| formula | vacancy formation energy [eV], experimental |
|---|---|
| W (bcc) | 3.6 |